KBr is an insulator with an energy gap of 7.4 eV. How wide is the energy gap in NaBrO3? It's 4.85 eV. For ScBr3, the energy gap is about 3.5 eV. Consider Cs2LiYBr6, which has an energy gap of 5.7 eV. Eg(BiOBr) = 2.75 eV. The accepted value for the energy gap of Cs2BiAgBr6 is 2.19 eV.